## Ag (film, at 400 nm, evaporated mirror coating)
Experimental results
refractive index: 0.075

## SiO2 (at 589 nm, low quartz (β-quartz in source's naming), in the basal plane)
Experimental results
refractive index: 1.5442